Ag2ZnGeS4 is characterized by a band gap of about 2.5 eV. Consider Ag2PbSiS4, which has a band gap of 1.87 eV.